formula, source, melting point [K]
Be (hcp), measured, 1555
HfC (fcc), measured, 4161
Pb2SO5, measured, 1243
CrSb2 (incongruent (peritectic)), measured, 991.3
Ta, measured, 3295
"Y3Al5O12 (Ia-3d, garnet)", measured, 2200
LiClO3, measured, 401
TiO2 (tetragonal (γ)), measured, 2143
CdI2 (layer), measured, 660
NH3 (solid), measured, 195.6
"AgI (Im-3m, α)", measured, 829
As2I4, measured, 410.15
Fe3O4, measured, 1870
"Ga (β, metastable phase)", measured, 256.9
TeO2 (tetragonal), measured, 1006
H2O2 (solid), measured, 273.5
Cu3P, measured, 1303
In2Te3 (β), measured, 940
AgCN, measured, 619
CaF2 (β), measured, 1691
BeF2, measured, 825.15
NaF, measured, 1268
"InP (F-43m, sphalerite)", measured, 1330
Na, measured, 369.5
"PbFe12O19 (powder, M-type hexaferrite)", measured, 1538
"Kr (solid, triple point)", measured, 115.95
Ce2O3, measured, 2483
Cd2SiO4, measured, 1516
"ScCl3 (R-3, BiI3 type)", measured, 1233
NOF (solid), measured, 139.15
"PbO (I, yellow)", measured, 1159
CdI2 (CdI2 type), measured, 663